GaN (acceptor, tentative attribution, for Ga vacancy) by measurement -> defect level above the valence band 1.08 eV
Ge (Fd-3m, diamond, acceptor, for Ga) by measurement -> defect level above the valence band 0.011 eV
Si (single donor (0/+), negative-U, approximate, for vacancy) by measurement -> defect level above the valence band 0.05 eV
Si (ion-implanted at Si-SiO2 interface, for Hg) by measurement -> defect level above the valence band 0.39 eV
Ge (single acceptor, 0/-, deduced from diffusion modelling, for vacancy) by measurement -> defect level above the valence band 0.28 eV
Si (acceptor, for Pb) by measurement -> defect level above the valence band 0.37 eV
Si (film, interstitial boron-substitutional carbon pair, p-type epitaxial Si, for BiCs complex) by measurement -> defect level above the valence band 0.26 eV
ZnS (acceptor, A-centre, Cl on S site, approximate, assignment disputed, for Zn vacancy-Cl complex) by measurement -> defect level above the valence band 0.44 eV
Si (interstitial, +/++ transition, emission activation energy, for Al) by measurement -> defect level above the valence band 0.23 eV
Si (<100> pair, for Fe-In pair) by measurement -> defect level above the valence band 0.15 eV
GaAs (acceptor, believed As site, for Sn) by measurement -> defect level above the valence band 0.171 eV
GaAs (acceptor, Cu-related centre, site and charge transition disputed, for Cu) by measurement -> defect level above the valence band 0.156 eV
SiC (P63mc, 6H, acceptor, for Al) by measurement -> defect level above the valence band 0.249 eV
GaAs0.995N0.005 (film, electron trap, approximate, strained layer on GaAs, for N on As site) by measurement -> defect level above the valence band 1.1 eV
GaN (P63mc, acceptor, for Hg) by measurement -> defect level above the valence band 0.41 eV
GaAs (acceptor, second of two levels, for Fe) by measurement -> defect level above the valence band 0.52 eV
GaAs (acceptor, Ga site, for Zn) by measurement -> defect level above the valence band 0.029 eV
ZnS (second acceptor level (=/-), for Zn vacancy) by measurement -> defect level above the valence band 1.1 eV
Ge (double acceptor, second level, doubly ionized Zn2-, for Zn) by measurement -> defect level above the valence band 0.09 eV
InP (donor, V4+/V3+, p-type, for V) by measurement -> defect level above the valence band 0.21 eV
Ge (acceptor, for Ga) by measurement -> defect level above the valence band 0.0109 eV
Si (for Be) by measurement -> defect level above the valence band 0.43 eV
Si (second level, possibly a different pair structure, for Fe-Al pair) by measurement -> defect level above the valence band 0.13 eV
Si (acceptor, substitutional, activation energy, for Zn) by measurement -> defect level above the valence band 0.32 eV
Si (deep acceptor, for Cu) by measurement -> defect level above the valence band 0.49 eV
GaP (F-43m, zincblende, acceptor, P site, for Ge) by measurement -> defect level above the valence band 0.265 eV
Si (donor, interstitial Fe, quenched from 1200 C, for Fe) by measurement -> defect level above the valence band 0.4 eV
Si (shallow level STh, dislocated p-type CZ silicon annealed at 800 C, for dislocation) by measurement -> defect level above the valence band 0.07 eV
GaAs (acceptor, complex centre, Si ion-implanted, for Si) by measurement -> defect level above the valence band 0.23 eV
ZnTe (acceptor (-/0), substitutional on cation site, for Cr) by measurement -> defect level above the valence band 1.4 eV
Cu2S (digenite, acceptor, first ionization, high-temperature phase, for Cu vacancy) by measurement -> defect level above the valence band 0.55 eV
Cd0.9Mn0.1Te (shallow acceptor, for As) by measurement -> defect level above the valence band 0.12 eV